Experimental results

NH4NO3 (at 589 nm, tetragonal, stable 84 to 125 C, in the basal plane) | measured | refractive index 1.509
Os (polycrystal, at 590 nm) | measured | refractive index 4.26
KCl (nominal over transparency range) | measured | refractive index 1.48
GeO2 (at 589 nm, quartz type (hexagonal), in the basal plane) | measured | refractive index 1.695
CaAl2Si7O18(H2O)7 (at 589 nm, stellerite, least principal value) | measured | refractive index 1.484
Rh (at 633 nm) | measured | refractive index 2.152
TlHSO4 (at 589 nm, β, greatest principal value) | measured | refractive index 1.684
SiO2 (amorphous, at 225.4 nm, fused silica) | measured | refractive index 1.52
BaMg(CO3)2 (R32, at 589 nm, norsethite, natural, in the basal plane) | measured | refractive index 1.687
Ca3Al2(GeO4)3 (at 589 nm) | measured | refractive index 1.796
YAlO3 (at 589 nm, synthetic crystal, greatest principal value) | measured | refractive index 1.95
Na2Ca2V10O28(H2O)21 (at 589 nm, least principal value) | measured | refractive index 1.74
Ca5CO3(SiO4)2 (at 589 nm, β, spurrite, greatest principal value) | measured | refractive index 1.679
CaSiO3 (at 589 nm, pseudowollastonite, least principal value) | measured | refractive index 1.61
(CrPO4)2(H2O) (at 589 nm, approximate mean index, strongly birefringent) | measured | refractive index 1.81
BaB2O4 (at 1588 nm, in the basal plane) | measured | refractive index 1.646
SrTiO3 (at 580 nm) | measured | refractive index 2.417
CsNd(SO4)2(H2O)4 (P21/c, at 435 nm, greatest principal value) | measured | refractive index 1.56
(NH4)2CrO4 (at 589 nm, middle principal value) | measured | refractive index 1.756
LiClO4(H2O)3 (at 589 nm, hexagonal, along c) | measured | refractive index 1.448
NaAl(WO4)2 (at 589 nm, orthorhombic, least principal value) | measured | refractive index 1.658
Al2O3 (R-3c, corundum, average over directions, visible light) | measured | refractive index 1.76
H2O (ice, microwave, centimetre wavelengths, density 0.92 g/cm3) | measured | refractive index 1.78
PbWO4 (at 589 nm, monoclinic, greatest principal value) | measured | refractive index 2.3
HgCl2 (at 589 nm, middle principal value, 298 K) | measured | refractive index 1.859
SiO2 (at 687 nm, quartz, in the basal plane) | measured | refractive index 1.541
K2CuCl4(H2O)2 (P42/mnm, at 589 nm, mitscherlichite, artificial material, along c) | measured | refractive index 1.6148
CsBr (at 589 nm) | measured | refractive index 1.69
Zn3P2 (average over long-wavelength region, measurements span 0.5 to 2.5 um) | measured | refractive index 3.3
AgBr (at 633 nm, 299 K) | measured | refractive index 2.2418
PbTe (film, at 550 nm, indicative, varies with preparation) | measured | refractive index 1.751
AlO(OH) (at 589 nm, diaspore, single value) | measured | refractive index 1.72